| formula | unit cell, measured |
|---|---|
| Pb3O(CO3)2 | a = 8.66 Å, b = 5.15 Å, c = 7.89 Å |
| Dy6Ga3.33S14 (Ce6Al3.33S14 type) | a = 9.68 Å, c = 6.08 Å |
| RbPbBi3Se6 (hexagonal, 298 K) | a = 4.179 Å, c = 25.383 Å |
| Mg2SiO4 (forsterite, Pbnm setting) | a = 4.75 Å, b = 10.19 Å, c = 5.97 Å |
| Bi4Te3 (R-3m, laitakarite type) | a = 4.43 Å, c = 41.87 Å |
| HNO3(H2O)3 | a = 9.5 Å, b = 14.66 Å |
| CeNi12B6 (298 K) | c = 11.068 Å |
| NaAlSi3O8 (low albite, 299 K) | a = 8.139 Å, b = 12.788 Å, c = 7.16 Å |
| KFe2.25Mg0.75AlSi3O10(OH)2 (powder, biotite) | a = 5.382 Å, b = 9.309 Å, c = 10.337 Å |
| LiCd (Fd-3m, NaTl type) | a = 6.7 Å |
| TiN (fcc) | a = 4.246 Å |
| WO3 (monoclinic) | b = 7.532 Å |